composition & method & refractive index \\
\hline
TiO2 (Pbca, at 579 nm, brookite, middle principal value, 298 K) & experiment & 2.5904 \\
BaTiO3 (at 633 nm, ferroelectric 4mm phase, along c) & experiment & 2.365 \\
Cu (at 589.3 nm) & experiment & 0.617 \\
ZnSe (band 0.5-20 um) & experiment & 2.4 \\
NH4ClO4 (at 486 nm, orthorhombic, least principal value) & experiment & 1.4865 \\
Al2O3 (R-3c, at 589 nm, sapphire, 293 K) & experiment & 1.77 \\
Mn2SeBr2 (at 589 nm, high-temperature phase, brownish form after heating to 100 C) & experiment & 1.68 \\
Se (amorphous, film, at 629.7 nm) & experiment & 2.81 \\
Ca3V2(GeO4)3 (at 589 nm) & experiment & 1.931 \\
CaB2Si2O8 (Pnma, at 589 nm, danburite, least principal value) & experiment & 1.63 \\
BaTiO3 (at 457.9 nm, in the basal plane, 298 K) & experiment & 2.5637 \\
KBr (at 589 nm) & experiment & 1.5594 \\
SiO2 (P41212, at 589 nm, low-cristobalite, synthetic, mean index, white light, 298 K) & experiment & 1.484 \\
Cu (film, at 700 nm, evaporated copper) & experiment & 0.15 \\
MgSiF6(H2O)6 (at 486 nm, along c) & experiment & 1.3634 \\
Ca3Be2(PO4)2(PO3OH)2(H2O)4 (P21/c, at 589 nm, fransoletite, greatest principal value) & experiment & 1.586 \\